As measured, CaMgSi2O6 (at 589 nm, diopside, greatest principal value) is found to have a refractive index of 1.71.
Si was studied experimentally, and its refractive index equals 3.5.